NbC (1273 K) was studied experimentally, and its thermal conductivity equals 29 W/(m K).

As measured, Zn0.99Al0.01O (RF plasma powder sample, 1050 K) is found to have a thermal conductivity of 10.6 W/(m K).

As measured, Tl9BiTe6 (I4/mcm, tetragonal, Tl5Te3 type, 298 K) is found to have a thermal conductivity of 0.5 W/(m K).

Al (800 K) was studied experimentally, and its thermal conductivity equals 218 W/(m K).

Zn (273 K) was studied experimentally, and its thermal conductivity equals 112.5 W/(m K).

As measured, BaZn2Sb2 (polycrystal, p-type) is found to have a thermal conductivity of 1.6 W/(m K).

Y3Al5O12 (Ia-3d, garnet, Nd-doped laser crystal, 473 K) was studied experimentally, and its thermal conductivity equals 9.41 W/(m K).

As measured, Ge (cubic, 250 K) is found to have a thermal conductivity of 74.9 W/(m K).

Ga2Te3 (F-43m, sphalerite, lattice part, 300 K) was studied experimentally, and its thermal conductivity equals 0.469 W/(m K).

B (373 K) was studied experimentally, and its thermal conductivity equals 19.34 W/(m K).

As measured, ZnS (F-43m, sphalerite, 273 K) is found to have a thermal conductivity of 26.6 W/(m K).

Mg (solid at melting point, 923 K) was studied experimentally, and its thermal conductivity equals 150 W/(m K).

As measured, Y3Al5O12 (250 K) is found to have a thermal conductivity of 16.7 W/(m K).

As measured, Ta2O5 (film, thin film coating) is found to have a thermal conductivity of 0.2 W/(m K).

As measured, Pb (fcc, solid at melting point, 600 K) is found to have a thermal conductivity of 30.5 W/(m K).

As measured, Ti3Si0.5Ge0.5C2 (lattice part, 298 K) is found to have a thermal conductivity of 1 W/(m K).

As measured, BeO (P63mc, ceramic, wurtzite, 1273 K) is found to have a thermal conductivity of 21 W/(m K).

Ta2Be17 (polycrystal, 922 K) was studied experimentally, and its thermal conductivity equals 29.2 W/(m K).

B (77 K) was studied experimentally, and its thermal conductivity equals 270 W/(m K).

As measured, SiO2 (amorphous, Type II, flame-fused quartz, 273 to 573 K) is found to have a thermal conductivity of 1.38 W/(m K).

Al2O3 (corundum, 1273 K) was studied experimentally, and its thermal conductivity equals 3.98 W/(m K).

Cu (polycrystal, oxygen-free copper, 99.9%, 293 K) was studied experimentally, and its thermal conductivity equals 391 W/(m K).

As measured, SiO2 (amorphous, fused silica, 273 K) is found to have a thermal conductivity of 1.33 W/(m K).

Fe (99.92% pure, 873.15 K) was studied experimentally, and its thermal conductivity equals 38.379 W/(m K).